composition	formation enthalpy (experimental) [kcal/mol]
CsHF2 (298 K)	-220
AlCl3(NH3)3 (298 K)	-283
CeS2 (298 K)	-146
Al2SiO5 (kyanite, 298 K)	-619
Ni(OH)2 (291 K)	-133
NaClO2 (298 K)	-73
K2SO4 (298 K)	-344
NiSO4(H2O)6 (298 K)	-641